Measured properties

InAs (F-43m, zincblende, for Ag) by measurement -> activation energy of diffusion 0.26 eV
GaAs (for Au) by measurement -> activation energy of diffusion 1 eV
GaAs (low concentration limit, for Sn) by measurement -> activation energy of diffusion 2.7 eV
Cu (at 0.85-0.99 of melting point, for Pt) by measurement -> activation energy of diffusion 2.42 eV
CoSi2 (polycrystal, for Ge, 873 to 1073 K) by measurement -> activation energy of diffusion 3.1 eV
Si (neutral defect component, equilibrium, for Sb) by measurement -> activation energy of diffusion 3.65 eV
Mo (for H, 523 to 623 K) by measurement -> activation energy of diffusion 0.36435 eV
Mg2SiO4 (olivine, M2 site, for Mg, 1273 to 1423 K) by measurement -> activation energy of diffusion 1.48 eV
Ni (fcc, self-diffusion, for Ni) by measurement -> activation energy of diffusion 2.9 eV
NaCl (vacancy-pair contribution, for Na, 943 to 1043 K) by measurement -> activation energy of diffusion 2.35 eV
SiO2 (amorphous, silica glass, for H2, 473 to 1073 K) by measurement -> activation energy of diffusion 0.49435 eV
Si (interstitial Au, from model analysis of profiles, for Au, 973 to 1573 K) by measurement -> activation energy of diffusion 0.39 eV
NaF (for F, 903 to 1213 K) by measurement -> activation energy of diffusion 3.1 eV
Au (fcc, dilute limit, for H) by measurement -> activation energy of diffusion 0.22 eV
AuAg (tracer self-diffusion in alloy of approximately 1:1 composition, for Ag) by measurement -> activation energy of diffusion 1.9384 eV
InSb (for Cu) by measurement -> activation energy of diffusion 1.08 eV
Ni (for Ni) by measurement -> activation energy of diffusion 3.0268 eV
PbTe (tracer, Pb-rich crystals, for Pb, 823 to 973 K) by measurement -> activation energy of diffusion 1.04 eV
TaC0.98 (for C, 2473 to 3073 K) by measurement -> activation energy of diffusion 5.1473 eV
Ni (for D, 623 to 923 K) by measurement -> activation energy of diffusion 0.399 eV
InP (from diffusion depth squared over time, undoped host, for Zn) by measurement -> activation energy of diffusion 1.4 eV
Cu (fcc, for D, 720 to 1200 K) by measurement -> activation energy of diffusion 0.382 eV
ZnS (powder, reagent grade, mainly wurtzite, possibly 20% sphalerite, for Zn, 993 to 1233 K) by measurement -> activation energy of diffusion 2.7 eV
Se (amorphous, for Se, 308 to 329 K) by measurement -> activation energy of diffusion 2.3 eV
Li2SO4 (fcc, for Ca) by measurement -> activation energy of diffusion 0.46 eV
Ta (for C, 463 to 623 K) by measurement -> activation energy of diffusion 1.67 eV
Si (interstitial carbon, for C) by measurement -> activation energy of diffusion 0.87 eV
Ag (fcc, for Zn) by measurement -> activation energy of diffusion 1.8 eV
FeO (wustite, iron-deficient Fe1-yO, at constant oxygen pressure, composition varies with temperature, for Fe) by measurement -> activation energy of diffusion 1.7563 eV
Zr (α, for O, 673 to 1773 K) by measurement -> activation energy of diffusion 2.2029 eV
Fe2O3 (for Fe, 1173 to 1473 K) by measurement -> activation energy of diffusion 4.86 eV
Si (for Si) by measurement -> activation energy of diffusion 4.7722 eV